As measured, Fe7Th2 (P63/mmc, α, Ce2Ni7 type) is found to have a unit cell of a = 5.193 Å, c = 24.785 Å. (Pb2FeS3)0.58NbS2 (orthorhombic misfit layer, Pb2FeS3 sublattice) was studied experimentally, and its unit cell equals a = 5.763 Å.